Laboratory data

When CdS (hexagonal, class 6mm) is measured, the piezoelectric coefficient d15 is -14 pC/N.
When Na0.5K0.5NbO3 (ceramic, poled, 298 K) is measured, the piezoelectric coefficient d15 is 306 pC/N.
When PbMg0.2233Nb0.4467Ti0.33O3 (poled, small signal, laboratory grade) is measured, the piezoelectric coefficient d15 is 146.1 pC/N.
When (PbMg0.3333Nb0.6667O3)0.67(PbTiO3)0.33 (poled, small signal) is measured, the piezoelectric coefficient d15 is 146.1 pC/N.
Researchers measured BaTiO3 (298 K) and found that its piezoelectric coefficient d15 is 392.3 pC/N.
When Sr2(Nb0.5Ta0.5)2O7 (ceramic, poled ceramic) is measured, the piezoelectric coefficient d15 is 2.6 pC/N.
When LiNbO3 (sign convention uncertain) is measured, the piezoelectric coefficient d15 is 74 pC/N.
Researchers measured BaTiO3 (tetragonal, single-domain, [001]c oriented) and found that its piezoelectric coefficient d15 is 564 pC/N.
Researchers measured BaTiO3 (ceramic, poled, low signal, 298 K) and found that its piezoelectric coefficient d15 is 260 pC/N.
When Pb(Ti0.46Zr0.54)O3 (ceramic, perovskite, rhombohedral, poled) is measured, the piezoelectric coefficient d15 is 440 pC/N.
Researchers measured PbTiO3 (ceramic) and found that its piezoelectric coefficient d15 is 70 pC/N.
When BaTiO3 (ceramic, poled, 298 K) is measured, the piezoelectric coefficient d15 is 270 pC/N.
Researchers measured NaNO2 and found that its piezoelectric coefficient d15 is 9.3 pC/N.
Researchers measured Pb(Zr0.54Ti0.46)O3 (ceramic, perovskite, poled, 298 K) and found that its piezoelectric coefficient d15 is 440 pC/N.
When (Pb0.94Sr0.06)(Ti0.47Zr0.53)O3 (ceramic, perovskite, poled, 298 K) is measured, the piezoelectric coefficient d15 is 496 pC/N.
When LiNbO3 is measured, the piezoelectric coefficient d15 is 68 pC/N.
When BaTiO3 (ceramic, poled, typical value) is measured, the piezoelectric coefficient d15 is 270 pC/N.
Researchers measured LiTaO3 (trigonal 3m) and found that its piezoelectric coefficient d15 is 26 pC/N.
Researchers measured ZnO (hexagonal) and found that its piezoelectric coefficient d15 is -8.3 pC/N.
When NaNO2 (sign convention uncertain) is measured, the piezoelectric coefficient d15 is 9.3 pC/N.
Researchers measured LiNbO3 (magnitude only, 298 K) and found that its piezoelectric coefficient d15 is 69.2 pC/N.
When ZnO (P63mc, wurtzite, bulk) is measured, the piezoelectric coefficient d15 is -9.9 pC/N.
When BaTiO3 (4mm) is measured, the piezoelectric coefficient d15 is 392 pC/N.
Researchers measured Ag3AsS3 (R3c, proustite) and found that its piezoelectric coefficient d15 is -20 pC/N.
When Pb(Mg0.24Nb0.48Ti0.28)O3 (perovskite, [011]-poled, polydomain, mm2 macroscopic symmetry, 298 K) is measured, the piezoelectric coefficient d15 is 2162 pC/N.
Researchers measured Pb0.94Sr0.06Ti0.47Zr0.53O3 (ceramic) and found that its piezoelectric coefficient d15 is 496 pC/N.